MnFe2O4 (Fd-3m, spinel, 298 K) was studied experimentally, and its formation enthalpy equals -294 kcal/mol. HgS (amorphous, 291 K) was studied experimentally, and its formation enthalpy equals -11 kcal/mol. MoO2 was studied experimentally, and its formation enthalpy equals -143 kcal/mol. As measured, Sr3N2 (298 K) is found to have a formation enthalpy of -92 kcal/mol. KCN (298 K) was studied experimentally, and its formation enthalpy equals -27 kcal/mol. GeO2 (crystalline) was studied experimentally, and its formation enthalpy equals -139 kcal/mol. As measured, PCl5 (relative to white phosphorus) is found to have a formation enthalpy of -111 kcal/mol. PbBr2 (298 K) was studied experimentally, and its formation enthalpy equals -66 kcal/mol. Na2O (fluorite type, 298 K) was studied experimentally, and its formation enthalpy equals -99 kcal/mol. CaAl2Si2O8 (hexagonal, 298 K) was studied experimentally, and its formation enthalpy equals -1000 kcal/mol. As measured, UGe (298 K) is found to have a formation enthalpy of -15 kcal/mol. As measured, Ba3(PO4)2 (298 K) is found to have a formation enthalpy of -998 kcal/mol. BP (cubic, 298 K) was studied experimentally, and its formation enthalpy equals -28 kcal/mol. As measured, Ca2SiO4 (γ, 298 K) is found to have a formation enthalpy of -554 kcal/mol. MgCl2 (chloromagnesite) was studied experimentally, and its formation enthalpy equals -153 kcal/mol. As measured, AgCl (298 K) is found to have a formation enthalpy of -30 kcal/mol. As measured, MnCl2 (R-3m, CdCl2 type) is found to have a formation enthalpy of -112 kcal/mol. As measured, SeCl4 (298 K) is found to have a formation enthalpy of -45 kcal/mol. Na3HP2O7(H2O)6 (298 K) was studied experimentally, and its formation enthalpy equals -1140 kcal/mol. CaAl2SiO6 (calcium-aluminium pyroxene, 298 K) was studied experimentally, and its formation enthalpy equals -787 kcal/mol. CoBr2 (298 K) was studied experimentally, and its formation enthalpy equals -55 kcal/mol. As measured, Li2Si2O5 (crystalline, from the elements, 298 K) is found to have a formation enthalpy of -602 kcal/mol. CdO (298 K) was studied experimentally, and its formation enthalpy equals -62 kcal/mol. Na2Se (Fm-3m, CaF2 type, 298 K) was studied experimentally, and its formation enthalpy equals -82 kcal/mol.